Experimental results

- Co0.97Ni0.03SbS (density-of-states, single parabolic band analysis, n-type): electron mass (measured) 4.2 m_e
- GaAs (298 K): electron mass (measured) 0.064 m_e